composition, source, activation energy of diffusion [eV]
"Sn (I41/amd, white tin (tetragonal), for Sn, in the basal plane, 433 to 496 K)", measured, 1.094
"Cu2S (mobile Cu+ ions, superionic conductor, for Cu)", measured, 0.19
"SiC (self-diffusion, for Si)", measured, 8.18
"Ni (dilute solute, about 1% alloy diffusion couple, for W)", measured, 3.3269
"Si (amorphous, film, undoped a-Si:H, 14 at.% H, for H)", measured, 1.6
"GaAs (anomalous diffusion, for Zn)", measured, 2.49
"ZnO (ceramic, for Zn, 1173 to 1623 K)", measured, 3.1959
"Mg2SiO4 (buffer not determined, for Mg, along [001], 1573 to 1673 K)", measured, 4.58
Fe (for P), measured, 1.9991
"CuI (γ, below 370 C, for I)", measured, 1.9991
"Ni (for S, 1073 to 1273 K)", measured, 1.9948
"LiNaSO4 (bcc, for Mg)", measured, 0.72